Measured properties

Q: What refractive index has been measured for Rb2Mn(SO4)2(H2O)6 (at 434 nm, middle principal value, 298 K)?
A: 1.4907.

Task: give the experimental result for BN (F-43m, zinc blende, infrared, 300 K).
Answer: refractive index 2.1

Q: What refractive index has been measured for Mg2Al4O6SiO4 (at 589 nm, sapphirine, least principal value)?
A: 1.709.

Task: give the experimental result for Al2SiO5 (Pnnm, at 589 nm, andalusite, greatest principal value).
Answer: refractive index 1.638